Reported measurements

## Al2O3 (isothermal, isotropic average from single-crystal moduli, 300 K)
Lab-measured results
bulk modulus: 252 GPa

## KBr (adiabatic)
Lab-measured results
bulk modulus: 15.4 GPa

## LiH (polycrystal, 7Li isotope, adiabatic, 298 K)
Lab-measured results
bulk modulus: 31.4 GPa

## Fe2SiO4 (Fd-3m, powder, spinel)
Lab-measured results
bulk modulus: 212 GPa

## RbI (298 K)
Lab-measured results
bulk modulus: 10.8 GPa

## C (diamond)
Lab-measured results
bulk modulus: 460 GPa

## Sr (300 K)
Lab-measured results
bulk modulus: 11.6 GPa

## KAlSi3O8 (I4/m, hollandite-I, isothermal, K' = 4, 300 K)
Lab-measured results
bulk modulus: 201.4 GPa

## Lu2O3 (Ia-3, polycrystal, Mn2O3 type, adiabatic, 96% dense, 293 K)
Lab-measured results
bulk modulus: 139.74 GPa

## Nd (hexagonal)
Lab-measured results
bulk modulus: 31.8 GPa

## ZnCr2O4 (Fd-3m, spinel)
Lab-measured results
bulk modulus: 183.1 GPa

## Al2O3 (approximate)
Lab-measured results
bulk modulus: 254 GPa

## In (300 K)
Lab-measured results
bulk modulus: 41.1 GPa

## Mg2SiO4 (β-phase (wadsleyite))
Lab-measured results
bulk modulus: 172 GPa

## ZnAl2O4 (Fd-3m, gahnite, spinel, isothermal, K' fixed at 4, 298 K)
Lab-measured results
bulk modulus: 207 GPa

## Pb0.965Tl0.035 (from single-crystal elastic constants, 296 K)
Lab-measured results
bulk modulus: 44.3 GPa

## AlPO4 (berlinite, adiabatic, 298 K)
Lab-measured results
bulk modulus: 29.3 GPa

## KCl (adiabatic, 800 K)
Lab-measured results
bulk modulus: 13.6 GPa

## CsI (Pm-3m, CsCl structure, from equation-of-state fit)
Lab-measured results
bulk modulus: 11.9 GPa

## Fe (polycrystal, 298 K)
Lab-measured results
bulk modulus: 169 GPa

## Ti2O3 (R-3c, α-Al2O3 type, isothermal, Hill average of single-crystal constants, 300 K)
Lab-measured results
bulk modulus: 206.1 GPa

## Au (fcc, derived from measured single-crystal elastic constants, 298 K)
Lab-measured results
bulk modulus: 167 GPa

## Zr (298 K)
Lab-measured results
bulk modulus: 89.24 GPa

## Cr (Im-3m, bcc, adiabatic, approximate, 293 K)
Lab-measured results
bulk modulus: 170 GPa